Reported measurements

Researchers measured K2PtCl6 (at 589 nm, cubic) and found that its refractive index is 1.83.
When CaSO4(H2O)2 (at 434 nm, gypsum, greatest principal value) is measured, the refractive index is 1.5398.
Researchers measured Na2MgAlF7 (at 589 nm, weberite, middle principal value) and found that its refractive index is 1.348.
When RbCl (at 488 nm) is measured, the refractive index is 1.5.
When GaSb (at 1700 nm) is measured, the refractive index is 4.
When Fe2O3 (at 589 nm, hematite, mean index) is measured, the refractive index is 3.1.
Researchers measured SrHAsO4 (at 589 nm, greatest principal value) and found that its refractive index is 1.67.
Researchers measured AlPO4 (at 589 nm, berlinite, along c) and found that its refractive index is 1.53.
When B2O3 (amorphous) is measured, the refractive index is 1.45.
Researchers measured LiB3O5 (Pna21, at 532 nm, greatest principal value) and found that its refractive index is 1.6212.
Researchers measured LiF (at 589 nm, relative to air, 293 K) and found that its refractive index is 1.3915.
When TiO2 (I41/amd, anatase, average index) is measured, the refractive index is 2.55.
Researchers measured LiF (AgCl-activated) and found that its refractive index is 1.39.
Researchers measured MgF2 (at 1050 nm, in the basal plane) and found that its refractive index is 1.373.
Researchers measured Co (film, at 633 nm, hexagonal) and found that its refractive index is 2.5.
When Na2H2P2O6(H2O)6 (at 589 nm, middle principal value) is measured, the refractive index is 1.4897.
Researchers measured CaCO3 (Pnma, at 656 nm, aragonite, greatest principal value) and found that its refractive index is 1.682.
Researchers measured FeWO4 (P2/c, ferberite, in infrared light, middle principal value) and found that its refractive index is 2.305.
Researchers measured Al4Si4O10(OH)8 (powder, kaolinite, natural kaolin filler, mean index) and found that its refractive index is 1.56.
When Ni (Fm-3m, at 589 nm, fcc) is measured, the refractive index is 1.79.
Researchers measured SiO2 (at 589 nm, tridymite, single value listed for anisotropic crystal) and found that its refractive index is 1.47.
When Na2Si2O5 (amorphous, at 589 nm) is measured, the refractive index is 1.507.
Researchers measured NaBi(MoO4)2 (I41/a, at 589.2 nm, scheelite type, in the basal plane) and found that its refractive index is 2.326.
When Mg5(SiO4)2F2 (at 589 nm, chondrodite, greatest principal value) is measured, the refractive index is 1.612.
Researchers measured Cu2(OH)3Cl (at 589 nm, paratacamite, greatest principal value) and found that its refractive index is 1.848.
Researchers measured Ba(ClO3)2(H2O) (monoclinic, anisotropic crystal) and found that its refractive index is 1.577.
Researchers measured NaH2PO4(H2O)2 (at 671 nm, least principal value) and found that its refractive index is 1.4376.
Researchers measured ZnO (at 589 nm, zincite, along c) and found that its refractive index is 2.02.
Researchers measured AlAs (zincblende, 298 K) and found that its refractive index is 3.2.
When BaTiO3 (cubic perovskite, visible light, above 120 C) is measured, the refractive index is 2.43.
When Na3AlF6 (film, cryolite, typical average for coatings) is measured, the refractive index is 1.35.
When MgMnF4 (at 589 nm, middle principal value) is measured, the refractive index is 1.42.